Some typical values of the band-gap energy are 3.7 eV for ZnCaOS and 1.4 eV for CuAgZnSnS₄.